By experiment, one obtains for Hf (P63/mmc, hcp, annealed, 293 to 477 K) a linear thermal expansion coefficient of 6.3 10⁻⁶/K.

Measurements on La2NiO4 (K2NiF4 type, approximate value, oxygen-excess La2NiO4+delta) yield a linear thermal expansion coefficient of 12 10⁻⁶/K.

Measurements on YLiF4 (I41/a, scheelite, along c, 300 K) yield a linear thermal expansion coefficient of 8.3 10⁻⁶/K.

Measurements on Dy (α (hcp), 297 K) yield a linear thermal expansion coefficient of 9.9 10⁻⁶/K.

Measurements on SiC (CVD, 273 to 1273 K) yield a linear thermal expansion coefficient of 4.8 10⁻⁶/K.

Measurements on Ge (Fd-3m, diamond, 273 to 573 K) yield a linear thermal expansion coefficient of 6.1 10⁻⁶/K.

By experiment, one obtains for Np (α, along c, 293 to 548 K) a linear thermal expansion coefficient of 34 10⁻⁶/K.

By experiment, one obtains for YBa2Cu3O7 (powder, along b, 298 to 723 K) a linear thermal expansion coefficient of 12 10⁻⁶/K.

Measurements on NaY(WO4)2 (I41/a, scheelite, Yb-doped, along c, 473 to 1273 K) yield a linear thermal expansion coefficient of 18 10⁻⁶/K.

By experiment, one obtains for CsNaCaTh(Si8O20) (tetragonal, along a, 298 K) a linear thermal expansion coefficient of 0.7 10⁻⁶/K.

Measurements on KCl (75 K) yield a linear thermal expansion coefficient of 21 10⁻⁶/K.

By experiment, one obtains for La2Mo2O9 (P213, β (cubic)) a linear thermal expansion coefficient of 18 10⁻⁶/K.

Measurements on Si3N4 (P31c, α, mean coefficient) yield a linear thermal expansion coefficient of 3 10⁻⁶/K.

Measurements on TlCl0.7Br0.3 (KRS-6, nominal composition, 298 K) yield a linear thermal expansion coefficient of 50 10⁻⁶/K.

Measurements on Au (mean coefficient, 273 to 373 K) yield a linear thermal expansion coefficient of 14 10⁻⁶/K.

Measurements on NaCl (Fm-3m, rock-salt, 5.909 K) yield a linear thermal expansion coefficient of 0.012 10⁻⁶/K.